Experiment gives Cr a Néel temperature of 38 °C.
Experiments find that FeOOH (γ (lepidocrocite)) has a Néel temperature of -196 °C.